Table 6. Band gap of some solids
Material	E_g (eV)
Ag2SnSe3	0.81
TlInGe2Se6	2.38